Experimental results

| composition | unit cell, experimental |
|---|---|
| EuMnO3 (orthorhombic) | b = 5.842 Å |
| NbS3 (monoclinic) | a = 4.94 Å, b = 6.74 Å, c = 18.1 Å |
| GdMn3Ni2 (hexagonal) | a = 5.252 Å, c = 17.17 Å |
| MoFe0.28Al2.72 (I4/mmm, TiAl3 type) | a = 3.767 Å, c = 8.433 Å |
| Fe2MnC (orthorhombic) | a = 4.5 Å, b = 5.04 Å, c = 6.73 Å |
| Ga (orthorhombic, 293 K) | a = 4.52 Å, b = 7.661 Å, c = 4.526 Å |
| SiO2 (P42/mnm, stishovite, 298 K) | a = 4.18 Å, c = 2.67 Å |
| AgAlTe2 (I-42d, chalcopyrite) | a = 6.29 Å, c = 11.83 Å |
| Rb2U2O5Cl4(H2O)2 | a = 8.54 Å, b = 8.096 Å, c = 21.735 Å |
| K2V2O2(O2)4(H2O)4 (triclinic cell) | a = 6.501 Å, b = 7.882 Å, c = 7.501 Å |
| Na1.6Li0.3Al10.7O17 (β''-alumina) | a = 5.61 Å, c = 33.565 Å |
| NaOCN (298 K) | a = 3.585 Å, c = 15.11 Å |
| Fe2TiO4 (Fd-3m, ulvöspinel, approximate) | a = 8.54 Å |
| (NH4)4ThF8 | a = 8.477 Å, b = 8.364 Å, c = 7.308 Å |
| CdCr2Se4 (monoclinic, defect-NiAs related, high-pressure phase retained at ambient pressure) | a = 14.62 Å, b = 6.9 Å, c = 11.45 Å |
| Ga (ordinary orthorhombic, Bmab axis setting) | a = 4.511 Å, b = 4.517 Å, c = 7.645 Å |
| NdB4 (tetragonal) | a = 7.219 Å, c = 4.102 Å |
| TaTe4 (P4cc, tetragonal, subcell; true cell has tripled c) | c = 6.812 Å |
| Ba0.8Sr0.2TiO3 (powder, cubic) | a = 3.97 Å |
| Ba8CoRh6O21 (modulated composite structure with two c repeats) | a = 10.043 Å |
| K3Na(SO4)2 (aphthitalite) | a = 5.68 Å, c = 7.33 Å |
| Ca(BO(OH)2)2 (vimsite) | a = 10.026 Å, b = 4.44 Å, c = 9.558 Å |
| NdOFeAs (orthorhombic, 0.3 K) | a = 5.616 Å, b = 5.587 Å, c = 8.557 Å |
| Mn (γ (A6)) | a = 3.782 Å, c = 3.54 Å |